Reported measurements

- BeO (given as specific gravity): density (experimental) 3.03 g/cm³
- CaMgSi2O6 (diopside): density (experimental) 3.22 g/cm³
- Yb (Fm-3m, fcc, 298 K): density (experimental) 6.959 g/cm³
- NaMg3Al6(OH)4(BO3)3Si6O18 (dravite): density (experimental) 3.004 g/cm³
- KAlSiO4 (kaliophilite (synthetic, hexagonal), 298 K): density (experimental) 2.641 g/cm³
- FeWO4 (ferberite, 298 K): density (experimental) 7.517 g/cm³
- PuC2 (tetragonal, theoretical density): density (experimental) 10.9 g/cm³
- VB2 (P6/mmm, AlB2 type, theoretical, from lattice): density (experimental) 5.1 g/cm³
- UO3 (γ, monoclinic pseudo-tetragonal): density (experimental) 8.01 g/cm³
- Zn2(OH)2SO4: density (experimental) 3.93 g/cm³
- BaMn0.5Re0.5O3 (perovskite, from unit-cell volume): density (experimental) 7.422 g/cm³
- NdN: density (experimental) 7.693 g/cm³
- Ba2AlSi5N9 (triclinic, calculated from X-ray cell): density (experimental) 4.237 g/cm³
- TiH2 (I4/mmm, tetragonal): density (experimental) 3.91 g/cm³
- Na2Po (Fm-3m, fluorite type, calculated from lattice parameter): density (experimental) 4.08 g/cm³
- Mg2SiO4 (spinel, 298 K): density (experimental) 3.56 g/cm³